Values from experiment

Ag3AsS3 (proustite) by measurement -> unit cell a = 10.8 Å, c = 8.69 Å
Mn (I4/mmm, γ, tetragonal) by measurement -> unit cell a = 2.671 Å, c = 3.533 Å
MgV2O4 (Fd-3m, spinel) by measurement -> unit cell a = 8.413 Å
GdFe4P12 (Im-3, filled skutterudite) by measurement -> unit cell a = 7.796 Å
AgF (cubic) by measurement -> unit cell a = 4.93 Å
Co(NH3)5(NCS)Cl2 (powder, cubic) by measurement -> unit cell a = 10.23 Å
PbSO3 (scotlandite, monoclinic) by measurement -> unit cell a = 4.542 Å
Zn2NH4P3O10(H2O)7 by measurement -> unit cell a = 10.529 Å, b = 10.737 Å, c = 8.497 Å